Measured properties

In the laboratory, W (polycrystal, 293 K) shows a Young's modulus of 388 GPa. According to lab measurements, W (298 K) has a Young's modulus of 386.4 GPa. In the laboratory, PbTe (polycrystal, n-type, hot-extruded) shows a Young's modulus of 59 GPa. According to lab measurements, Ti2AlC (ceramic) has a Young's modulus of 270 GPa. According to lab measurements, TiB2 (ceramic, hot-pressed armor-grade) has a Young's modulus of 555 GPa. According to lab measurements, Si3N4 (ceramic) has a Young's modulus of 340 GPa. In the laboratory, Al2O3 (ceramic, unreinforced matrix, 100% dense) shows a Young's modulus of 390 GPa. In the laboratory, Ni shows a Young's modulus of 196 GPa. In the laboratory, SiC (ceramic, sintered with alumina additive, 3.20 g/cm3) shows a Young's modulus of 455 GPa. According to lab measurements, V has a Young's modulus of 132 GPa. According to lab measurements, Sn (tensile) has a Young's modulus of 44.3 GPa. In the laboratory, Al2O3 shows a Young's modulus of 379.2 GPa. In the laboratory, Sb (296 K) shows a Young's modulus of 55 GPa. In the laboratory, B (298 K) shows a Young's modulus of 440 GPa. According to lab measurements, Al2O3 (ceramic, typical value) has a Young's modulus of 400 GPa. In the laboratory, Sm shows a Young's modulus of 55.2 GPa. According to lab measurements, C (polycrystal, graphite, pyrolytic graphite, highly oriented, in the basal plane) has a Young's modulus of 30.3 GPa. According to lab measurements, Re (hcp) has a Young's modulus of 466 GPa. In the laboratory, AlN (ceramic, hot pressed, nearly 100% dense) shows a Young's modulus of 315 GPa. According to lab measurements, Mg65Cu7.5Ni7.5Zn5Ag5Y10 (amorphous) has a Young's modulus of 39 GPa. According to lab measurements, Y2O3 has a Young's modulus of 159 GPa. According to lab measurements, W (drawn wire, 0.03 mm) has a Young's modulus of 392.27 GPa. According to lab measurements, SiC (amorphous, film, hydrogen-free, approximate value, Si fraction about 0.5) has a Young's modulus of 240 GPa. According to lab measurements, Zn (polycrystal, textured sheet rolled to 2.27 mm, along transverse direction) has a Young's modulus of 99.047 GPa. According to lab measurements, Ag0.809In0.142Cd0.049 (fcc, dynamic modulus, 573 K) has a Young's modulus of 68 GPa. According to lab measurements, Al (fcc) has a Young's modulus of 65 GPa. In the laboratory, Mo (along [110], 298 K) shows a Young's modulus of 305 GPa. In the laboratory, TiB2 (film, 2.5 um sputtered coating on WC-Co) shows a Young's modulus of 472 GPa. According to lab measurements, Au (along [111]) has a Young's modulus of 111.8 GPa. According to lab measurements, SiC (polycrystal, CVD) has a Young's modulus of 380 GPa. According to lab measurements, Dy (298 K) has a Young's modulus of 61.4 GPa. In the laboratory, B4C (whisker, along whisker axis) shows a Young's modulus of 480 GPa.